{"formula": "AlAs", "source": "measured", "smallest direct gap [eV]": 2.98}
{"formula": "SrO (at X, 2 K)", "source": "measured", "smallest direct gap [eV]": 5.79}
{"formula": "LiNbO3 (direct transition, 298 K)", "source": "measured", "smallest direct gap [eV]": 3.9}
{"formula": "SnSe (film, electrodeposited, annealed at 200 C in air)", "source": "measured", "smallest direct gap [eV]": 1.05}
{"formula": "Mo0.4W0.6Se2 (A exciton transition energy, exciton binding not added, piezoreflectance, 300 K)", "source": "measured", "smallest direct gap [eV]": 1.56}
{"formula": "GaP", "source": "measured", "smallest direct gap [eV]": 2.8}
{"formula": "Si (Γ25'v to Γ15c transition)", "source": "measured", "smallest direct gap [eV]": 3.4}
{"formula": "K0.83Fe1.53Se2 (rough value from extrapolation, infrared optical conductivity, in the basal plane)", "source": "measured", "smallest direct gap [eV]": 0.37}
{"formula": "BeTe (298 K)", "source": "measured", "smallest direct gap [eV]": 4.1}
{"formula": "CaS (Fm-3m, NaCl type, direct gap at X point, 2 K)", "source": "measured", "smallest direct gap [eV]": 5.34}
{"formula": "GaP0.5As0.5 (polycrystal, 1e+17 carriers per cm³, electroreflectance, 300 K)", "source": "measured", "smallest direct gap [eV]": 2.04}
{"formula": "ReSi2", "source": "measured", "smallest direct gap [eV]": 0.36}